Laboratory data

According to lab measurements, Ti3O5 (gamma, V3O5 type) has a unit cell of a = 10.115 Å, b = 5.074 Å, c = 7.182 Å. In the laboratory, ZrSi (FeB type) shows a unit cell of a = 6.981 Å, b = 3.785 Å, c = 5.301 Å.